Experiments find that ReBe2 has a melting point of 2000 °C.
Experiment gives Fe3O4 (magnetite) a melting point of 1595 °C.